Reported measurements

Task: give the experimental result for CoCrNi (fcc).
Answer: Vickers hardness 169.7 kgf/mm²

Q: What Vickers hardness has been measured for Pb5Sb4S11 (boulangerite, natural mineral, 100 g load)?
A: 166 kgf/mm².

Q: What Vickers hardness has been measured for Pt0.889Ga0.072Pd0.039 (polycrystal, solution treated 1000 C 0.5 h, single phase, 298 K)?
A: 150 kgf/mm².

Q: What Vickers hardness has been measured for RbH2PO4 (I-42d, KDP structure, along c)?
A: 97.6 kgf/mm².

Q: What Vickers hardness has been measured for FeZn13 (monoclinic, HV0.05, bottom of layer in hot-dip galvanized coating)?
A: 231 kgf/mm².

Task: give the experimental result for Co73Si15B12 (amorphous).
Answer: Vickers hardness 910 kgf/mm²

Q: What Vickers hardness has been measured for Ag (soft state, 99.95% purity)?
A: 30 kgf/mm².

Q: What Vickers hardness has been measured for Pd11Sb2As2 (Fd-3m, isomertieite, 100 g load, average)?
A: 592 kgf/mm².

Task: give the experimental result for VN (Fm-3m, rock salt).
Answer: Vickers hardness 1520 kgf/mm²

Task: give the experimental result for ZrN (approximate, bulk or coating).
Answer: Vickers hardness 1150 kgf/mm²

Q: What Vickers hardness has been measured for TiN (HV10)?
A: 2450 kgf/mm².

Task: give the experimental result for Rh0.558Pt0.442 (HV 5).
Answer: Vickers hardness 145 kgf/mm²